By experiment, one obtains for Mg2SiO4 (wadsleyite (β), 298 K) an elastic constant C55 of 118 GPa.
By experiment, one obtains for ZnSO4(H2O)7 (orthorhombic, 298 K) an elastic constant C55 of 15 GPa.
Measurements on Mg1.8Fe0.2SiO4 (olivine, 1500 K) yield an elastic constant C55 of 62 GPa.
Measurements on Ba2NaNb5O15 (constant electric field) yield an elastic constant C55 of 66 GPa.